Values from experiment

Researchers measured NH4HSO4 (I, to II, 353 K) and found that its transition pressure is 0.15 GPa.
When LiV2O4 (Fd-3m, spinel, to rhombohedral R-3m, insulating, 10 K) is measured, the transition pressure is 13 GPa.
Researchers measured KSCN (between modifications I and II, 481.5 K) and found that its transition pressure is 0.3923 GPa.
Researchers measured LiNH2BH3 (first high-pressure phase, second transition, to unidentified high-pressure phase) and found that its transition pressure is 12.7 GPa.
When O (β, to δ phase) is measured, the transition pressure is 9.6 GPa.
Researchers measured Si (P6/mmm, Si-V (simple hexagonal), to Si-VI) and found that its transition pressure is 37.6 GPa.
Researchers measured HI (molecular solid, insulator to molecular conductor) and found that its transition pressure is 45 GPa.
When ZrSiO4 (I41/amd, zircon, to scheelite structure, approximate, with laser heating) is measured, the transition pressure is 12 GPa.
When CdSe (Fm-3m, NaCl, to Cmcm, on pressure increase, 298 K) is measured, the transition pressure is 27 GPa.
Researchers measured Se (Se-V (β-Po type), to bcc Se-VI) and found that its transition pressure is 140 GPa.
Researchers measured NH4HSO4 (between modifications II and III, 430 K) and found that its transition pressure is 0.3923 GPa.
When CsMnO4 (between modifications I and II, 373 K) is measured, the transition pressure is 1.2651 GPa.